Values from experiment

## GaN (P63mc, 5e+19 carriers per cm³, wurtzite, platelets grown at high pressure, high free-electron concentration, 298 K)
Experimental results
unit cell: a = 3.19 Å, c = 5.19 Å

## Pb2P2S6 (monoclinic)
Experimental results
unit cell: c = 11.35 Å

## Cu1.80Fe0.05S ((FCC)1, metastable, coexisting with other modifications, 298 K)
Experimental results
unit cell: a = 5.56 Å

## LaFe0.95Zn0.05O3 (powder, orthorhombic perovskite, Pbnm)
Experimental results
unit cell: a = 5.55 Å, b = 5.56 Å, c = 7.85 Å

## ThTc2 (P63/mmc, MgZn2 type)
Experimental results
unit cell: a = 5.39 Å, c = 9.22 Å

## MgAl2O4 (Fd-3m, spinel, 293 K)
Experimental results
unit cell: a = 8.08 Å

## Ca4AlSi(SO4)F13(H2O)12 (Fd-3, meniaylovite)
Experimental results
unit cell: a = 16.71 Å

## Zr (polycrystal, hcp, 97.6% purity, textured)
Experimental results
unit cell: a = 3.23 Å, c = 5.15 Å

## Sm2Tc2O7 (Fd-3m, pyrochlore)
Experimental results
unit cell: a = 10.35 Å

## AlP (cubic)
Experimental results
unit cell: a = 5.46 Å

## Rb2Mo6Se6 (P63/m)
Experimental results
unit cell: c = 4.48 Å

## YBa2Cu3O7 (Ortho I orthorhombic, oxygen deficiency x approximately 0)
Experimental results
unit cell: a = 3.82 Å, b = 3.88 Å, c = 11.68 Å

## Rh (face-centered cubic, 293 K)
Experimental results
unit cell: a = 3.8 Å

## Mn1.2Co1.8O4 (Fd-3m, spinel)
Experimental results
unit cell: a = 8.32 Å

## HgS (α, trigonal)
Experimental results
unit cell: a = 4.15 Å, c = 9.5 Å

## USi (orthorhombic)
Experimental results
unit cell: a = 5.66 Å, b = 7.66 Å, c = 3.91 Å

## SeO2 (selenolite, tetragonal)
Experimental results
unit cell: a = 8.35 Å, c = 5.05 Å

## Sr2GdBiO6 (double perovskite)
Experimental results
unit cell: a = 5.91 Å, b = 6.03 Å, c = 8.44 Å

## CrN (carlsbergite)
Experimental results
unit cell: a = 4.16 Å

## Pb10(VO4)6F2 (apatite)
Experimental results
unit cell: c = 7.34 Å

## Fe7W6 (R-3m, D8_5 (μ))
Experimental results
unit cell: a = 4.76 Å

## Fe3C (cementite)
Experimental results
unit cell: a = 5.09 Å, b = 6.75 Å, c = 4.52 Å

## CuInSe2 (chalcopyrite)
Experimental results
unit cell: a = 5.78 Å, c = 11.6 Å

## Np (tetragonal)
Experimental results
unit cell: a = 4.9 Å

## ThV2O6 (P42/mnm, trirutile)
Experimental results
unit cell: a = 5.06 Å, c = 9.49 Å

## NaCN (Fm-3m, rock-salt)
Experimental results
unit cell: a = 5.89 Å

## SiC (P63mc, 4H, 300 K)
Experimental results
unit cell: a = 3.07 Å, c = 10.05 Å

## Ca0.65Mg1.25Mn0.03Fe1.07Al2.00(SiO4)3 (Ia-3d, powder, garnet, natural crystal, microprobe composition)
Experimental results
unit cell: a = 11.56 Å

## GaP (zincblende, 298 K)
Experimental results
unit cell: a = 5.45 Å

## Ba10(P0.9Mn0.1O4)6F2 (P63/m, apatite)
Experimental results
unit cell: a = 10.18 Å, c = 7.73 Å

## InPb(PO4)(PO3(OH)) (monoclinic)
Experimental results
unit cell: a = 9.67 Å, b = 6.66 Å, c = 10.73 Å

## KOs2O6 (β-pyrochlore)
Experimental results
unit cell: a = 10.1 Å